Laboratory data

By experiment, one obtains for Ge7SnSb2Te7Se4 (cubic) a unit cell of a = 5.946 Å.